Laboratory data

When Na2SO4(H2O)10 (297 K) is measured, the density is 1485 kg/m³.